Values from experiment

Experiments find that MnSiO3 (at 589 nm, rhodonite, middle principal value) has a refractive index of 1.726.

Experiments find that AsSe4 (amorphous, at 11000 nm) has a refractive index of 2.5657.